Experimental results

Experiments find that Sb2Te3 (R-3m, in the basal plane) has an electronic permittivity of 50. Experiment gives BaTiO3 (n^2 extrapolated to infinite wavelength, along c, 298 K) an electronic permittivity of 5.131. Experiments find that NaCl (cubic) has an electronic permittivity of 2.25. Experiment gives Ge an electronic permittivity of 15.6.